Laboratory data

When LiB3O5 (along c, 773 K) is measured, the linear thermal expansion coefficient is -30.9 10⁻⁶/K. When RbTi2(PO4)3 (ceramic, NZP type, bulk, 301 to 1273 K) is measured, the linear thermal expansion coefficient is 2.15 10⁻⁶/K. Researchers measured Al2TiO5 (pseudobrookite, linear regression of lattice parameter, relative to 0 C, along c, 293 to 1293 K) and found that its linear thermal expansion coefficient is -2.63 10⁻⁶/K. When YbB6 (true coefficient, from linear fit in T over 273-973 K, 293 K) is measured, the linear thermal expansion coefficient is 5.85 10⁻⁶/K. When SiC (293 K) is measured, the linear thermal expansion coefficient is 2.3 10⁻⁶/K. When KH (293 to 673 K) is measured, the linear thermal expansion coefficient is 39 10⁻⁶/K. When BaNdCo2O6 (double perovskite, oxygen-deficient (O6-delta), high-temperature range, may include chemical expansion, 623 to 1273 K) is measured, the linear thermal expansion coefficient is 23.8 10⁻⁶/K. When Fe (α, 298 to 1173 K) is measured, the linear thermal expansion coefficient is 15.1 10⁻⁶/K. When Be (along a, 500 K) is measured, the linear thermal expansion coefficient is 16.6 10⁻⁶/K. Researchers measured Ir (fcc, 83 to 290 K) and found that its linear thermal expansion coefficient is 5.68 10⁻⁶/K. When NbN (293 to 543 K) is measured, the linear thermal expansion coefficient is 10.1 10⁻⁶/K. When CdTe (cubic) is measured, the linear thermal expansion coefficient is 4.5 10⁻⁶/K. Researchers measured Y2(MoO4)3 (Pbcn, orthorhombic Sc2(WO4)3 type, average linear, 298 to 1073 K) and found that its linear thermal expansion coefficient is -9.36 10⁻⁶/K. When Co (373 to 473 K) is measured, the linear thermal expansion coefficient is 13.57 10⁻⁶/K. Researchers measured Al2O3 (ceramic, 99.7% alumina, bulk density 3.88 g/cm3, 373 to 573 K) and found that its linear thermal expansion coefficient is 7.2 10⁻⁶/K. Researchers measured C (polycrystal, diamond, CVD, 298 K) and found that its linear thermal expansion coefficient is 1 10⁻⁶/K. When SiC (along a) is measured, the linear thermal expansion coefficient is 4.34 10⁻⁶/K. Researchers measured W (3200 K) and found that its linear thermal expansion coefficient is 8.8 10⁻⁶/K. When Pu (298 K) is measured, the linear thermal expansion coefficient is 46.7 10⁻⁶/K. When KNO3 (III, along trigonal axis, along [111], 393 K) is measured, the linear thermal expansion coefficient is 333 10⁻⁶/K. When Fe2O3 (α, 298 to 773 K) is measured, the linear thermal expansion coefficient is 11.36 10⁻⁶/K. When Mg2Si2O6 (protoenstatite, mean above 1080 °C, along a) is measured, the linear thermal expansion coefficient is 14.5 10⁻⁶/K. Researchers measured Al2O3 (ceramic, sintered ceramic of density 3.8 g/cm3) and found that its linear thermal expansion coefficient is 7.1 10⁻⁶/K. Researchers measured Ta3Al and found that its linear thermal expansion coefficient is 9.7 10⁻⁶/K.